Laboratory data

Task: give the experimental result for Hg0.68Cd0.32Te (film, 1.4e+16 carriers per cm³, p-type, arsenic-doped MOCVD epitaxial layer, Hall, 77 K).
Answer: hole mobility 501 cm²/(V s)

Q: What hole mobility has been measured for W (Hall)?
A: 21 cm²/(V s).

Q: What hole mobility has been measured for AgBr (approximate value, Hall, 298 K)?
A: 2 cm²/(V s).

Q: What hole mobility has been measured for AlN (P63mc, wurtzite, doped crystal, substantial uncertainty, 290 K)?
A: 14 cm²/(V s).

Q: What hole mobility has been measured for Xe (solid, drift, 157 K)?
A: 0.02 cm²/(V s).

Task: give the experimental result for Hg0.74Cd0.26Te (film, 2.7e+16 carriers per cm³, p-type, As-doped, MOCVD layer, Hall, 77 K).
Answer: hole mobility 351 cm²/(V s)

Q: What hole mobility has been measured for AlSb (F-43m, zincblende, high-purity, 300 K)?
A: 300 cm²/(V s).

Task: give the experimental result for GaSb (F-43m, 9e+15 carriers per cm³, zincblende, p-type, 77 K).
Answer: hole mobility 5230 cm²/(V s)

Q: What hole mobility has been measured for CuScO2 (4.5e+19 carriers per cm³, delafossite, small-polaron hopping, carrier density from thermopower model, log pO2 about -3.9, 1013 K)?
A: 0.05 cm²/(V s).

Task: give the experimental result for B4C (3.4e+20 carriers per cm³, pyrolytic, theoretical density, lamellar structure, Hall).
Answer: hole mobility 0.13 cm²/(V s)

Task: give the experimental result for InP (F-43m, 1e+17 carriers per cm³, zincblende, approximate, doping about 1e17 cm-3, 77 K).
Answer: hole mobility 600 cm²/(V s)

Q: What hole mobility has been measured for CdS (film, p-type, Li-doped, 7 mole % Li in target, granular film, Hall, 298 K)?
A: 22 cm²/(V s).

Task: give the experimental result for Si (low doping, 300 K).
Answer: hole mobility 480 cm²/(V s)

Task: give the experimental result for Si (4.4e+15 carriers per cm³, p-type, B-doped, Hall, 298 K).
Answer: hole mobility 370 cm²/(V s)

Q: What hole mobility has been measured for CdS0.27Te0.73 (film, p-type, co-sputtered, Hall)?
A: 14 cm²/(V s).

Task: give the experimental result for GaSb (approximate, 300 K).
Answer: hole mobility 1400 cm²/(V s)

Task: give the experimental result for SiC (P63mc, 2.1e+14 carriers per cm³, 6H, p-type, boron-doped, before irradiation, 298 K).
Answer: hole mobility 46 cm²/(V s)

Q: What hole mobility has been measured for GaAs (film, 8.6e+13 carriers per cm³, p-type, unintentionally doped epilayer, 300 K)?
A: 410 cm²/(V s).

Task: give the experimental result for SiC (4H).
Answer: hole mobility 115 cm²/(V s)

Task: give the experimental result for ZnSnAs2 (I-42d, chalcopyrite, 298 K).
Answer: hole mobility 300 cm²/(V s)

Task: give the experimental result for InAs0.8P0.2 (300 K).
Answer: hole mobility 60 cm²/(V s)

Task: give the experimental result for FeSi2 (film, β, maximum, MBE-grown film, 60 K).
Answer: hole mobility 1900 cm²/(V s)

Task: give the experimental result for GaN (film, 3.6e+16 carriers per cm³, p-type, uniformly Mg-doped, on silicon).
Answer: hole mobility 4 cm²/(V s)

Q: What hole mobility has been measured for Ge (very pure material, drift, 300 K)?
A: 1900 cm²/(V s).

Q: What hole mobility has been measured for GaN (F-43m, film, 9.7e+12 carriers per cm³, zincblende, p-type, unintentionally doped, MBE on GaAs (001), Hall, 298 K)?
A: 350 cm²/(V s).

Q: What hole mobility has been measured for PtSb2 (5.2e+18 carriers per cm³, p-type, Hall, 77 K)?
A: 1390 cm²/(V s).

Q: What hole mobility has been measured for Pb0.8Sn0.2Te (4.8e+19 carriers per cm³, p-type, 4.9e-4 at.% Ag, Hall, 77 K)?
A: 370 cm²/(V s).

Q: What hole mobility has been measured for Te (very pure, lightly doped, 298 K)?
A: 1000 cm²/(V s).

Task: give the experimental result for CuAlO2 (3e+20 carriers per cm³, delafossite, small-polaron hopping, carrier density from thermopower model, log pO2 about -3.9, 1013 K).
Answer: hole mobility 0.08 cm²/(V s)

Q: What hole mobility has been measured for AlSb (near-intrinsic impurity level, 500 K)?
A: 150 cm²/(V s).

Task: give the experimental result for GaAs (zincblende, drift, 300 K).
Answer: hole mobility 320 cm²/(V s)

Q: What hole mobility has been measured for SiC (P63mc, 4H, light doping, 1e14 cm-3, along c, 298 K)?
A: 115 cm²/(V s).